Laboratory data

Task: give the experimental result for ZrAu3 (TiCu3 type, orthorhombic).
Answer: unit cell a = 6.05 Å